Measured properties

By experiment, one obtains for NaAlSi3O8 (low albite, shortest cation-oxygen distance, for Na-O) a bond length of 2.369 Å. Measurements on Fe2Al4Si2O10(OH)4 (C2/c, chloritoid, for Si-O) yield a bond length of 1.63 Å. Measurements on Mn3SnC (cubic, low temperature, shorter bonds, 0.67 of distribution, for Mn-C) yield a bond length of 1.961 Å. Measurements on FeSb2 (Pnnm, Sb-Sb dimer, for Sb-Sb) yield a bond length of 2.88 Å. Measurements on BaTiO3 (Pm-3m, perovskite, for Ba-O) yield a bond length of 2.8 Å. By experiment, one obtains for CoNb4P (P4/mcc, Nb4CoSi type, for Co-Co) a bond length of 2.5 Å. Measurements on Sn2P2S6 (mean over 8-coordinate Sn(II), for Sn-S) yield a bond length of 3.09 Å. By experiment, one obtains for Hg2F2 (for Hg-Hg) a bond length of 2.507 Å. Measurements on CaAl2(Al2Si2)O10(OH)2 (Cc, margarite-2M1, mean over tetrahedral site T(22), about Si0.21Al0.79, for Al-O) yield a bond length of 1.736 Å. Measurements on MnAlF5 (Ama2, longer of two Mn-F distances, for Mn-F) yield a bond length of 2.09 Å. Measurements on Mg(OH)2 (brucite, mean octahedral distance, for Mg-O) yield a bond length of 2.1 Å. Measurements on Be(OH)2 (for Be-O) yield a bond length of 1.63 Å. Measurements on P (black, for P-P) yield a bond length of 2.224 Å. By experiment, one obtains for BaSrFe4O8 (P-31m, powder, BaCaFe4O8 type, for Ba-O) a bond length of 2.95 Å. Measurements on Sn4OF6 (shortest bond at Sn3 site, for Sn-O) yield a bond length of 2.07 Å. By experiment, one obtains for In(OH)3 (Sc(OH)3 type, for In-O) a bond length of 2.17 Å. By experiment, one obtains for NaF (Fm-3m, NaCl type (B1), for Na-F) a bond length of 2.307 Å. By experiment, one obtains for Cs2PbNb6Cl18 (mean, apical (outer) Cl ligand, for Nb-Cl) a bond length of 2.597 Å. Measurements on TiO2 (P42/mnm, rutile, equatorial bonds, for Ti-O) yield a bond length of 1.949 Å. Measurements on RuP2 (Pnnm, marcasite/loellingite type, for P-P, 298 K) yield a bond length of 2.234 Å. By experiment, one obtains for In2NiS4 (Fd-3m, spinel, for In-S) a bond length of 2.53 Å. By experiment, one obtains for Mg28Ge10O48 (Pbam, Mg(4)-O(9), for Mg-O) a bond length of 2.104 Å. By experiment, one obtains for CaAl2Si2O8 (primitive anorthite, shortest cation-oxygen distance, Ca(i) site, for Ca-O) a bond length of 2.336 Å. Measurements on AuSe (C2/m, α, linearly coordinated Au(I) site, approximate, for Au-Se) yield a bond length of 2.4 Å.